For Na₄SnSe₄, Eg = 2.17 eV.

Copper manganese tin selenide (Cu₂MnSnSe₄) has a forbidden gap of about 0.88 eV.